## Ag3AsS3 (proustite)
Measured results
unit cell: a = 10.79 Å, c = 8.69 Å

## CeCo3H4 (PuNi3 type)
Measured results
unit cell: a = 4.956 Å, c = 32.69 Å

## Cu2S (chalcocite)
Measured results
unit cell: b = 27.323 Å

## PmF3 (hexagonal)
Measured results
unit cell: a = 6.97 Å, c = 7.19 Å

## Na3AlF6 (powder, monoclinic, precipitated at Na:Al:F = 3:1:10)
Measured results
unit cell: a = 5.42 Å, b = 5.58 Å, c = 7.769 Å

## TaSi2 (hexagonal)
Measured results
unit cell: a = 4.781 Å

## Na3Mn5Si8O24 (ungarettiite)
Measured results
unit cell: a = 9.89 Å, b = 18.04 Å, c = 5.29 Å

## Li0.648Zn0.2Ti0.5Mn0.05Fe1.598O4 (Fd-3m, ceramic, spinel, sintered 1373 K for 2 h, 98.9% main phase)
Measured results
unit cell: a = 8.366 Å